Experimental results

Er (0 K) was studied experimentally, and its saturation moment per atom equals 9.1 μB.